Measured properties

CoS2 by measurement -> Curie-Weiss temperature 161 K